- TlS: hole mobility (measured) 20 cm²/(V s)
- PbSe (298 K): hole mobility (measured) 1500 cm²/(V s)